Measurements on AlP (cubic) yield a unit cell of a = 5.46 Å.